Experimental results

[measured] Pu6Fe (I4/mcm, U6Mn type): unit cell = c = 5.345 Å